- LiNbO3 (at 633 nm, light polarised at 35° to y): refractive index (experimental) 2.2
- C (Fd-3m, diamond, infrared ATR crystal): refractive index (experimental) 2.4